Measured properties

By experiment, one obtains for YBa2Cu2.91Mn0.09O6.87 a superconducting temperature of 79 K.

By experiment, one obtains for YBa2Cu3O6.51 (ortho-II, transition width 3 K) a superconducting temperature of 56 K.

Measurements on MgB2 (undoped) yield a superconducting temperature of 39 K.

By experiment, one obtains for Nb3Bi (Pm-3n, A15, high temperature and pressure phase) a superconducting temperature of 3.05 K.

By experiment, one obtains for HgBa2Ca2Cu3O8 (powder, Hg-1223) a superconducting temperature of 132 K.

Measurements on LaRhSi3 (BaNiSn3 type) yield a superconducting temperature of 2.7 K.

Measurements on Be22Mo (complex cubic) yield a superconducting temperature of 2.25 K.

Measurements on CaAlSi (Laves phase) yield a superconducting temperature of 2.6 K.

Measurements on Bi2Sr2Ca2Cu3O10 (2-2-2-3, approximate, oxygen content nominal, not single-phase) yield a superconducting temperature of 110 K.

Measurements on Pr0.5Ca0.5Ba2Cu3O7 (polycrystal, orthorhombic 123, oxygen content undetermined, O7 nominal; synthesised at 5 GPa under high oxygen pressure) yield a superconducting temperature of 52 K.

By experiment, one obtains for Sn (β, tetragonal) a superconducting temperature of 3.7 K.

By experiment, one obtains for GaSr2Ca2Cu3O9 (Ga-1223, synthesised under high pressure) a superconducting temperature of 70 K.

Measurements on ErRh4B4 (upper transition; superconductivity lost again near 0.71 K on cooling) yield a superconducting temperature of 8.7 K.

Measurements on GdBa2Cu2.85Ni0.15O6.96 yield a superconducting temperature of 71 K.

By experiment, one obtains for VN a superconducting temperature of 8.5 K.

By experiment, one obtains for La0.8Th0.2C1.6 (A2C3 structure, cubic) a superconducting temperature of 14.3 K.